Reported measurements

Experiments find that Cr11Ge19 (Mn11Si19 type) has a Curie temperature of 91 K.